Laboratory data

GaAs (293 to 473 K) | experimental | linear thermal expansion coefficient 5.7 10⁻⁶/K
AlN (ceramic, 98% pure, 293 to 673 K) | experimental | linear thermal expansion coefficient 4.19 10⁻⁶/K
ZrH1.54 | experimental | linear thermal expansion coefficient 14.2 10⁻⁶/K
Rh (273 to 373 K) | experimental | linear thermal expansion coefficient 8 10⁻⁶/K